Experiments find that Cu (273 K) has a linear thermal expansion coefficient of 15.96 10⁻⁶/K.
Experiment gives Al2O3 (ceramic, 99% alumina, sintered, not fully dense, 73 to 298 K) a linear thermal expansion coefficient of 3.4 10⁻⁶/K.
Experiments find that Fe3Si (298 K) has a linear thermal expansion coefficient of 14.4 10⁻⁶/K.
Experiment gives Al2O3 (ceramic, averaged over window operating temperatures) a linear thermal expansion coefficient of 7 10⁻⁶/K.
Experiments find that Mo (673 K) has a linear thermal expansion coefficient of 5 10⁻⁶/K.
Experiments find that SiC (ceramic, substrate ceramic, 298 to 573 K) has a linear thermal expansion coefficient of 3.7 10⁻⁶/K.
Experiments find that NaAlSi3O8 (albite, along a, 298 K) has a linear thermal expansion coefficient of 13.7 10⁻⁶/K.
Experiment gives ThO2 (fused material) a linear thermal expansion coefficient of 9.3 10⁻⁶/K.
Experiment gives Si3N4 (hexagonal) a linear thermal expansion coefficient of 4.03 10⁻⁶/K.
Experiments find that Ag (Fm-3m, fcc (A1), 273 to 373 K) has a linear thermal expansion coefficient of 19.3 10⁻⁶/K.
Experiments find that Mo (Im-3m, bcc, 1273 K) has a linear thermal expansion coefficient of 5.5 10⁻⁶/K.
Experiment gives SiO2 (high cristobalite, 873 to 973 K) a linear thermal expansion coefficient of 2 10⁻⁶/K.
Experiment gives KTh2(PO4)3 (monoclinic, along c, 298 to 1173 K) a linear thermal expansion coefficient of 13.3 10⁻⁶/K.
Experiment gives LuVO4 (I41/amd, zircon, along a, 12 to 300 K) a linear thermal expansion coefficient of 0.7 10⁻⁶/K.
Experiment gives LiF (473 K) a linear thermal expansion coefficient of 40.4 10⁻⁶/K.
Experiment gives SiO2 (quartz, in the basal plane, 223 to 298 K) a linear thermal expansion coefficient of 11.03 10⁻⁶/K.
Experiments find that Pd (mean, from total elongation 0-1000 °C, 273 to 1273 K) has a linear thermal expansion coefficient of 13.86 10⁻⁶/K.
Experiments find that LiZr2(PO4)3 (73 to 773 K) has a linear thermal expansion coefficient of -4 10⁻⁶/K.
Experiment gives LiBr (273 to 350 K) a linear thermal expansion coefficient of 46.6 10⁻⁶/K.
Experiments find that ZrO2 (ceramic, hot isostatically pressed engineering zirconia) has a linear thermal expansion coefficient of 10.5 10⁻⁶/K.
Experiment gives La0.98Ca0.02NbO4 (C2/c, monoclinic fergusonite-type, average below the monoclinic-tetragonal transition; slightly oxygen-deficient (O4-delta)) a linear thermal expansion coefficient of 12 10⁻⁶/K.
Experiment gives AlN a linear thermal expansion coefficient of 5.63 10⁻⁶/K.
Experiments find that C (polycrystal, graphite, anisotropic mean, 273 K) has a linear thermal expansion coefficient of 5 10⁻⁶/K.
Experiments find that SiC (P63mc, 6H, 300 K) has a linear thermal expansion coefficient of 2.25 10⁻⁶/K.